Experimental results

Sr1.7Eu0.3FeMoO6 (Fm-3m, cubic double perovskite, 21.58% Fe/Mo antisite defects, 100 K) was studied experimentally, and its saturation moment per atom equals 0.213 μB.
As measured, Fe (Im-3m, film, bcc, 5 monolayers on Ag(001), Ni/Au capped, 4 K) is found to have a saturation moment per atom of 2.6 μB.